Values from experiment

Experiment gives CaSO4(H2O)2 an elastic constant C25 of 3.1 GPa. Experiments find that Li2SO4(H2O) (293 K) has an elastic constant C25 of 5.7 GPa.